Laboratory data

| formula | thermal conductivity [W/(m K)], experimental |
|---|---|
| Rb (solid, below melting point) | 58.3 |
| Al (commercial-purity aluminium) | 218 |
| Al2O3 (ceramic, 99.5% purity, 1273 K) | 7 |
| Cu10.5Ni1.0Zn0.5Sb4S13 (I-43m, tetrahedrite, lattice part, 723 K) | 0.4 |
| H2O (ice, solid phase) | 2.3 |
| Fe (α, bcc, 293 K) | 75 |
| TiC (cubic, 293 K) | 29 |
| Cu0.67Zn0.33 | 122 |
| HfN | 13 |
| Nd2Zr2O7 (Fd-3m, pyrochlore, 1473 K) | 1.33 |
| SiC (ceramic, 1273 K) | 45 |
| MgO (zero porosity, 673 K) | 16.5 |
| ZrN (ceramic, pressed and sintered, 298 K) | 14 |
| W (1273 K) | 111 |
| TiC (Fm-3m, NaCl type) | 24.3 |
| Cu0.686Zn0.314 (approximate value, 77 K) | 48 |
| Ti (473 K) | 20 |
| Sn (150 K) | 78 |
| BeO (ceramic, dense, fine-grained, typical value, 1773 K) | 14 |
| Cs | 36.1 |
| SiC (ceramic, hot isostatically pressed, >99.5% SiC, zero porosity, guideline value, 873 K) | 75 |
| TiN (fcc) | 29.1 |
| Cu0.53Ni0.47 (373 K) | 24.7 |
| Pt (pure, 1273.15 K) | 89.551 |